Band gap
- Al0.4Ga0.6Sb: 1.16 eV
- Cu9Al4: 0 eV